| formula | activation energy of diffusion [eV], experimental |
|---|---|
| FeTi (Pm-3m, CsCl type, low H concentration, for H) | 0.49 |
| Co (for Co, 1323 to 1523 K) | 2.9054 |
| V (bcc, activation enthalpy of Snoek relaxation, interstitial solute jumps, for O) | 1.29 |
| SiO2 (amorphous, film, excess Si implanted in thermal oxide, for Si, 1323 to 1423 K) | 4.74 |
| HfO2 (ceramic, monoclinic, for O) | 0.48 |
| Nb (for Ta, 1376 to 2346 K) | 4.31 |
| Si (for Si, 1373 to 1573 K) | 5.13 |
| Ti (Im-3m, β, below about 1200 C, for U) | 1.431 |
| Ge (combined data cover 730-930 C, for Ge) | 3.02 |
| Ag (for Ag) | 1.86 |
| GaAs (anomalous diffusion, for Cu, 373 to 773 K) | 0.53 |
| Ti3Al (α2, 25-35 at.% Al, for Al) | 4.08 |